Ag (from about half the Debye temperature up to it, calorimetric) by measurement -> Debye temperature 220 K
V3Ge (calorimetric) by measurement -> Debye temperature 392 K
UO2 (Fm-3m, fluorite, approximate, 0 K limit, elastic) by measurement -> Debye temperature 380 K
Ca (calorimetric, 75.5 K) by measurement -> Debye temperature 234 K
Cr (representative value) by measurement -> Debye temperature 485 K
Au (Debye fit where cv is half the Dulong-Petit value, calorimetric) by measurement -> Debye temperature 170 K
KBr (low-temperature limit, calorimetric) by measurement -> Debye temperature 174 K
Au (moderate-temperature value) by measurement -> Debye temperature 170 K
Rb by measurement -> Debye temperature 61 K
CdTe (F-43m, zinc blende, elastic) by measurement -> Debye temperature 163 K
CuInS2 (I-42d, chalcopyrite, 0 K value, calorimetric) by measurement -> Debye temperature 273 K
PbMo6S8 (effective value at 4.2 K, approximate, calorimetric, 4.2 K) by measurement -> Debye temperature 200 K
Hg0.968Cd0.032Te (Hg ions only, from mean square displacements, diffraction) by measurement -> Debye temperature 75 K
AlAs (F-43m, zincblende, 300 K) by measurement -> Debye temperature 446 K
Nb3Ga (Pm-3n, A15, low-temperature limit) by measurement -> Debye temperature 280 K
NH4Cl (solid) by measurement -> Debye temperature 266 K
ZrZn2 (amorphous, as-sputtered, sample 44, calorimetric) by measurement -> Debye temperature 198 K
Cs (from measurements near half the Debye temperature) by measurement -> Debye temperature 45 K
Ta (fitted from about one third of Debye temperature up to it, resistivity) by measurement -> Debye temperature 228 K
SrF2 (Fm-3m, fluorite, Hill average of single-crystal constants, elastic, 300 K) by measurement -> Debye temperature 372.8 K
Cd (Debye function plus T^(5/3) correction term, calorimetric) by measurement -> Debye temperature 160 K
Bi (bulk value, not surface) by measurement -> Debye temperature 116 K
Ni2SiO4 (Pnma, olivine, from Hill average of measured single-crystal elastic constants, elastic, 298 K) by measurement -> Debye temperature 622.2 K
Nb0.6Ta0.4 by measurement -> Debye temperature 260 K